[lab-measured] K2RuCl5(H2O) (relative to Ru metal, for Ru, 4.2 K): isomer shift = -0.71 mm/s
[lab-measured] Fe0.921C0.079 (martensite, against α-Fe; Fe nearest neighbour to octahedral C, for Fe, 77 K): isomer shift = -0.06 mm/s
[lab-measured] K2OsO2(OH)4 (36.2 keV line of 189Os, relative to 189Ir metal source, for Os): isomer shift = -0.82 mm/s
[lab-measured] ZnS (F-43m, sphalerite, 1-5% Fe impurity, doublet, relative to metallic iron, for Fe, 300 K): isomer shift = 0.66 mm/s
[lab-measured] Sr2FeMoO6 (polycrystal, tetragonal double perovskite, against metallic iron; Fe on ordered site, partly disordered, annealed 1100 C, for Fe, 10 K): isomer shift = 0.71 mm/s
[lab-measured] (NH4)6NiMo9O32 (61Ni, relative to 15% Cr/Ni alloy, for Ni, 80 K): isomer shift = -0.33 mm/s
[lab-measured] H3Fe(CN)6 (relative to iron metal, for Fe, 300 K): isomer shift = -0.177 mm/s
[lab-measured] FeN0.111 (austenite (fcc), vs α-Fe at RT; Fe with 2 N in first shell, m in second; ordered-structure fit, for Fe): isomer shift = 0.2 mm/s
[lab-measured] Fe2F5(H2O)2 (Fe2+ site, relative to 57Co/Cu source, for Fe, 295 K): isomer shift = 1.11 mm/s
[lab-measured] ZnS (ZnS absorber against 67Ga/ZnO source, both at 4.2 K, for Zn, 4.2 K): isomer shift = 0.0539 mm/s
[lab-measured] LaSr3Fe3O10 (I4/mmm, Ruddlesden-Popper n=3, relative to α-Fe, Fe3+ doublet, oxygen-deficient sites, for Fe): isomer shift = 0.23 mm/s
[lab-measured] Pd0.835Sn0.165 (fcc solid solution, relative to beta-tin metal; same shift for all 0-16.5 at.% Sn, for Sn): isomer shift = -1 mm/s